Cu (99.9% pure, 373 to 813 K) by measurement -> thermal conductivity 377 W/(m K)
Cu2O (cuprite, 163 K) by measurement -> thermal conductivity 7.8 W/(m K)
Cu (polycrystal, pure, soft drawn, 291 K) by measurement -> thermal conductivity 384 W/(m K)
MgAl2O4 (Fd-3m, spinel, 311 K) by measurement -> thermal conductivity 13 W/(m K)
SiC (ceramic, 1273 K) by measurement -> thermal conductivity 40 W/(m K)
Pb (100 K) by measurement -> thermal conductivity 40 W/(m K)
SiC (ceramic, 2 wt% BN additive, 2% porosity, 298 K) by measurement -> thermal conductivity 110 W/(m K)
Y2O3 (Ia-3, undoped) by measurement -> thermal conductivity 13 W/(m K)
P (film, black phosphorus, 9.5 nm thick flake, along armchair) by measurement -> thermal conductivity 10 W/(m K)
ZrH1.9 (ε, tetragonal, 300 to 700 K) by measurement -> thermal conductivity 30 W/(m K)
MgO (300 K) by measurement -> thermal conductivity 58 W/(m K)
CeO2 (cubic) by measurement -> thermal conductivity 12 W/(m K)
Sb2Te3 (lattice part, p-type) by measurement -> thermal conductivity 2 W/(m K)
BaTiO3 (300 K) by measurement -> thermal conductivity 6.2 W/(m K)
Be (298 K) by measurement -> thermal conductivity 201 W/(m K)
Au (99.999% pure, 293 K) by measurement -> thermal conductivity 310 W/(m K)
H2O (ice, 258 K) by measurement -> thermal conductivity 2.3 W/(m K)
Cu (400 K) by measurement -> thermal conductivity 392 W/(m K)
LaCrO3 (ceramic, approximate typical value, dense, fine-grained, 773 K) by measurement -> thermal conductivity 4 W/(m K)
Pt by measurement -> thermal conductivity 65 W/(m K)
MgAl2O4 (spinel, 773 K) by measurement -> thermal conductivity 8.5 W/(m K)
Hf (polycrystal, 173.2 K) by measurement -> thermal conductivity 25 W/(m K)
SiC (ceramic, β, cubic, 293 K) by measurement -> thermal conductivity 42 W/(m K)
Sn (I41/amd, white tin, 298 K) by measurement -> thermal conductivity 67 W/(m K)